By experiment, one obtains for Pt (at 589 nm) a reflectance of 70.1 %.